According to lab measurements, ICN has a heat of fusion of 19.88 kJ/mol.
In the laboratory, I2 shows a heat of fusion of 15.5 kJ/mol.
In the laboratory, CaCl2 (1055 K) shows a heat of fusion of 28.37 kJ/mol.
In the laboratory, TiO2 (P42/mnm, rutile) shows a heat of fusion of 58 kJ/mol.